Reported measurements

[experimental] Cs2SnAs2S9 (orthorhombic): density = 3.512 g/cm³
[experimental] Al2SiO5 (Pnma, sillimanite, calculated from X-ray cell): density = 3.239 g/cm³
[experimental] CrB: density = 6.15 g/cm³
[experimental] Pr (P63/mmc, α, dhcp, 293 K): density = 6.768 g/cm³
[experimental] HgBr2: density = 6.03 g/cm³
[experimental] ZnO (P63mc, zincite, natural mineral, contains Mn): density = 5.68 g/cm³
[experimental] ScCl3 (rhombohedral, 298 K): density = 2.42 g/cm³
[experimental] Al: density = 2.692 g/cm³
[experimental] In (initial density of shock-wave samples): density = 7.281 g/cm³
[experimental] Al2SiO4F2 (topaz, colorless gem, given as specific gravity): density = 3.53 g/cm³
[experimental] V (initial density of shock-compression sample): density = 6.1 g/cm³
[experimental] Ag0.88Ce3GeS7 (hexagonal, calculated from X-ray cell): density = 4.939 g/cm³
[experimental] AgGaGe4Se10 (orthorhombic, calculated from X-ray cell): density = 4.741 g/cm³
[experimental] Pr2O2(SO4) (texasite): density = 5.769 g/cm³
[experimental] Se (gray hexagonal, 293 K): density = 4.81 g/cm³
[experimental] Na2SO3 (288 K): density = 2.633 g/cm³